Measured properties

Measurements on Ca3Ti2O7 (298 K) yield a standard entropy of 56.1 cal/(mol K). Measurements on Eu (298 K) yield a standard entropy of 19.3 cal/(mol K). By experiment, one obtains for Fe0.95O (wustite, 298 K) a standard entropy of 14 cal/(mol K). By experiment, one obtains for SiC (hexagonal, 298.15 K) a standard entropy of 3.94 cal/(mol K).